Values from experiment

According to lab measurements, CuGeO3 (300 K) has an elastic constant C44 of 35.3 GPa.

According to lab measurements, Fe (298 K) has an elastic constant C44 of 116.5 GPa.

According to lab measurements, RbBr (300 K) has an elastic constant C44 of 3.9 GPa.

In the laboratory, Ag0.987Cd0.013 shows an elastic constant C44 of 46.1 GPa.